Bandgap
- CuHgSCl: 1.52 eV
- copper gallium diselenide (CuGaSe2): 1.68 eV